Laboratory data

composition	heat of fusion (experimental) [kJ/mol]
Xe (solid)	2.299
K2Cr2O7 (P21/c, β)	36.7